Reported measurements

When As40S60 (amorphous, film, at 632.8 nm, after halogen lamp exposure) is measured, the extinction coefficient is 0.003. Researchers measured InP (at 488 nm) and found that its extinction coefficient is 0.54. Researchers measured BaTiO3 (film, at 400 nm, tetragonal perovskite, Zn-doped, Zn:Ti 6 mol%, sol-gel on Si, 298 K) and found that its extinction coefficient is 0.013. Researchers measured FeO (at 550 nm) and found that its extinction coefficient is 0.69.